Reported measurements

By experiment, one obtains for Ge (diamond, acceptor, substitutional, for B) a defect level above the valence band of 0.01 eV.
By experiment, one obtains for SiC (P63mc, 6H, isolated acceptor, for B) a defect level above the valence band of 0.32 eV.